Measured properties

ZnS (transparent range, rounded) | experimental | refractive index 2.4
PbFe6(SO4)4(OH)12 (at 589 nm, plumbojarosite, in the basal plane) | experimental | refractive index 1.878
(NH4)2Th(SO4)3(H2O)5 (greatest principal value) | experimental | refractive index 1.592
SiO2 (at 589 nm, α-cristobalite, single value listed) | experimental | refractive index 1.48
As2S3 (amorphous, at 4000 nm) | experimental | refractive index 2.4112
Al4Fe3(OH)6(PO4)4(H2O)2 (at 589 nm, greatest principal value) | experimental | refractive index 1.66
ZnS (polycrystal, at 546 nm, Cleartran grade, 293 K) | experimental | refractive index 2.3884
CdTe (at 20000 nm, cubic) | experimental | refractive index 2.6302
Pt(NH3)2(NO2)2(OH)2 (isomer with NH3 trans to NO2, greatest principal value) | experimental | refractive index 1.815
NaNH4HPO4(H2O)4 (middle principal value) | experimental | refractive index 1.441
NaCl (at 589 nm, rock salt) | experimental | refractive index 1.55
Na4SnBe2Si6O16(OH)4 (at 589.3 nm, sorensenite, Kvanefjeld sample, greatest principal value) | experimental | refractive index 1.584
HfSi2 (film, at 590.4 nm, polycrystalline film) | experimental | refractive index 3.249
Bi3O(OH)(AsO4)2 (P-1, at 589 nm, preisingerite, greatest principal value) | experimental | refractive index 2.195
SiO2 (at 1529.61 nm, α-quartz, along c, 291 K) | experimental | refractive index 1.5365
NaCa2Al5Si13O36(H2O)14 (at 589 nm, stilbite, greatest principal value) | experimental | refractive index 1.503